Gap
- LaNb3O9: 3.22 eV
- LaIrSi: 0 eV